## Fe (3s, for Fe)
Lab-measured results
core-level binding energy: 91.2 eV

## La2O3 (film, 3d5/2, surface oxide on La-implanted steel, for La)
Lab-measured results
core-level binding energy: 834.8 eV

## Ti (Ti 2p3/2, metallic Ti, for Ti)
Lab-measured results
core-level binding energy: 453.8 eV

## LiF (F 1s, LiF component in surface film on cycled battery cathode, for F)
Lab-measured results
core-level binding energy: 685.5 eV

## Nb (4s1/2, for Nb)
Lab-measured results
core-level binding energy: 58 eV

## Pb0.98Ga0.02Te (Ga 2p3/2, Ga3+ component, for Ga)
Lab-measured results
core-level binding energy: 1117.6 eV

## Yb (4d, for Yb)
Lab-measured results
core-level binding energy: 183 eV

## LiCl (1s1/2, relative to conduction band bottom, for Li)
Lab-measured results
core-level binding energy: 59.4 eV

## Pr (3p1/2 (M2), relative to Fermi level, for Pr)
Lab-measured results
core-level binding energy: 1342 eV

## Ce (4p3/2, for Ce)
Lab-measured results
core-level binding energy: 208 eV

## K (3s, for K)
Lab-measured results
core-level binding energy: 34 eV

## TiN (film, Ti 2p3/2, fitted component of mixed oxynitrided surface layer, for Ti)
Lab-measured results
core-level binding energy: 454.98 eV

## LiNi0.75Co0.15Mn0.1O2 (R-3m, 2p3/2, Ni3+ component, for Ni)
Lab-measured results
core-level binding energy: 855.1 eV

## PrO2 (O 1s, average of database entries, for O)
Lab-measured results
core-level binding energy: 528.6 eV

## ZnCO3 (R-3c, smithsonite, 2p3/2, for Zn)
Lab-measured results
core-level binding energy: 1021.8 eV

## Al2O3 (film, 1s, deconvoluted, mixed oxide scale on Ti-Al-N film oxidized at 850 C, for O)
Lab-measured results
core-level binding energy: 532.1 eV

## CuCN (2p1/2 main peak, for Cu)
Lab-measured results
core-level binding energy: 954.1 eV

## BiOBr0.8I0.2 (powder, tetragonal, 1s, lattice oxygen, nanosheets, for O)
Lab-measured results
core-level binding energy: 529.1 eV

## C3N4 (powder, graphitic, C 1s, carbon bonded to nitrogen, with under 1 wt% Pt-Ir deposited, for C)
Lab-measured results
core-level binding energy: 288.1 eV

## AlN (2p, for Al)
Lab-measured results
core-level binding energy: 74.5 eV

## SiO2 (Si 2p3/2, for Si)
Lab-measured results
core-level binding energy: 103.3 eV

## FeS2 (Pa-3, pyrite, 2p3/2, for Fe)
Lab-measured results
core-level binding energy: 707 eV

## Mo (2p1/2, for Mo)
Lab-measured results
core-level binding energy: 2626 eV

## SiC (P63mc, film, 2e+15 carriers per cm³, 6H, C 1s, at interface under thin Au film, n-type, referenced to Au 4f7/2 at 84.0 eV, for C)
Lab-measured results
core-level binding energy: 282.64 eV

## Gd2O3 (4f, ionization energy from vacuum level, main peak, for Gd)
Lab-measured results
core-level binding energy: 15.6 eV

## Tl (4s, for Tl)
Lab-measured results
core-level binding energy: 846.2 eV

## Li (1s, for Li)
Lab-measured results
core-level binding energy: 54.8 eV

## CeO2 (O 1s, average of database entries, for O)
Lab-measured results
core-level binding energy: 529.2 eV

## Ta (4s1/2, for Ta)
Lab-measured results
core-level binding energy: 563 eV

## Bi2Sr2CaCu2O8 (1s, lower-energy line of two, annealed in Ar, for O)
Lab-measured results
core-level binding energy: 528.3 eV

## SnS2 (film, 2p1/2, few-layer CVD flakes on SiO2/Si, for S)
Lab-measured results
core-level binding energy: 162.9 eV

## Mn (L1 (2s), for Mn)
Lab-measured results
core-level binding energy: 769 eV